Ni (chemical diffusion, 0-0.7 at.% Al, for Al, 1373 to 1553 K) | measured | diffusion prefactor D0 1.9 cm²/s